According to lab measurements, CdS (along c, 300 K) has a static permittivity of 8.5. According to lab measurements, SiC (ceramic, hot-pressed, at 10 GHz) has a static permittivity of 9.47. In the laboratory, Ba3ZnNb2O9 (ceramic, microwave frequency, sintered with Cu-B oxide aid) shows a static permittivity of 36. According to lab measurements, SrTiO3 (cubic (m3m), high-frequency operation) has a static permittivity of 300. According to lab measurements, NiWO4 (eps33, 5-500 kHz, along c, 298 K) has a static permittivity of 19.7. In the laboratory, Al2O3 (at 1 MHz, 298 K) shows a static permittivity of 8.8. According to lab measurements, Tm2O3 (film, single-crystal epitaxial film on Si, annealed in oxygen at 450 C) has a static permittivity of 10.8. In the laboratory, BaMgF4 (clamped, eps33, along c) shows a static permittivity of 8.5. In the laboratory, GaSb (cubic) shows a static permittivity of 15.5. According to lab measurements, Ca5Ta2Ti0.6Hf0.4O12 (ceramic, at microwave frequency (about 4 GHz)) has a static permittivity of 34. According to lab measurements, MgO (ceramic, 300 K) has a static permittivity of 9. In the laboratory, GaN (P63mc, wurtzite, 300 K) shows a static permittivity of 10.4. In the laboratory, CdTe (F-43m, zincblende, approximate) shows a static permittivity of 11. In the laboratory, PbZn0.3067Nb0.6133Ti0.08O3 (along [111]) shows a static permittivity of 2150. In the laboratory, Ba8Li2Nb6O24 (polycrystal, H, 298 K) shows a static permittivity of 37. In the laboratory, Al23O27N5 (Fd-3m, ceramic, γ-AlON, spinel) shows a static permittivity of 9.18. In the laboratory, CaCO3 (calcite, Iceland spar, along c) shows a static permittivity of 8. According to lab measurements, BaTiO3 (ceramic, poled, perpendicular to poling axis, constant stress, low signal, 298 K) has a static permittivity of 1450. In the laboratory, Si3N4 (ceramic, real part, microwave absorber matrix) shows a static permittivity of 8. In the laboratory, Bi12GeO20 (cubic) shows a static permittivity of 40. In the laboratory, Pb0.96Sr0.04Ni0.01W0.01Mn0.0233Nb0.0467Zr0.4641Ti0.4459O3 (ceramic, poled, free (constant stress), along poling axis, with 0.5 wt% PbO, 0.3 wt% Fe2O3 and 0.25 wt% CeO2 added) shows a static permittivity of 1603. According to lab measurements, SiO2 (quartz, ST-cut X-propagation SAW substrate) has a static permittivity of 4.5. In the laboratory, Y(Ti0.5W0.5)O4 (ceramic, at microwave frequency) shows a static permittivity of 19.33. According to lab measurements, CaF2 (at audio frequency) has a static permittivity of 6.85.